Experiments find that Fe (bulk crystalline) has a saturation moment per atom of 2.22 μB.
Experiment gives Pr2Co7B3 (P6/mmm) a saturation moment per atom of 0.65 μB.